{"formula": "SrSi2 (cP12, for Si-Si)", "source": "experimental", "bond length [Å]": 2.41}